Measured properties

- BaTiO3 (ceramic): Young's modulus (measured) 114 GPa
- TiC (298 K): Young's modulus (measured) 430 GPa
- Al2O3 (ceramic, hot-pressed, 98.9% dense): Young's modulus (measured) 396 GPa
- C (Fd-3m, diamond, natural diamond): Young's modulus (measured) 1050 GPa
- WC (hexagonal): Young's modulus (measured) 710 GPa
- Pd (polycrystal, 298 K): Young's modulus (measured) 121 GPa
- SiO2 (amorphous, film, oxide film): Young's modulus (measured) 66 GPa
- SiO2 (amorphous, quartz glass): Young's modulus (measured) 73 GPa
- Si3N4 (amorphous, film, 301 nm thick film): Young's modulus (measured) 233 GPa
- Ir: Young's modulus (measured) 537 GPa
- Al (polycrystal, 4.2 K): Young's modulus (measured) 78 GPa
- Au (listed for Au(111) surface): Young's modulus (measured) 77 GPa